Experimental results

By experiment, one obtains for Mg2SiO4 (β) an elastic constant C23 of 105 GPa.
Measurements on Mg1.84Fe0.15SiO4 (olivine) yield an elastic constant C23 of 72 GPa.
Measurements on Mg2SiO4 (α) yield an elastic constant C23 of 72 GPa.
By experiment, one obtains for U (alpha, 293 K) an elastic constant C23 of 107.64 GPa.
By experiment, one obtains for Ba2NaNb5O15 an elastic constant C23 of 52 GPa.
By experiment, one obtains for LiGaO2 (orthorhombic) an elastic constant C23 of 31 GPa.
Measurements on Mg0.8Fe0.2SiO3 (orthorhombic pyroxene, 298 K) yield an elastic constant C23 of 49.1 GPa.
Measurements on BaSO4 (barite, 298 K) yield an elastic constant C23 of 35.6 GPa.
By experiment, one obtains for HIO3 (α) an elastic constant C23 of 8 GPa.
By experiment, one obtains for CaSO4 (orthorhombic, 298 K) an elastic constant C23 of 31.73 GPa.
By experiment, one obtains for (NH4)2BeF4 (290 K) an elastic constant C23 of 12.3 GPa.
By experiment, one obtains for Mg0.8Fe0.2SiO3 (orthorhombic) an elastic constant C23 of 46 GPa.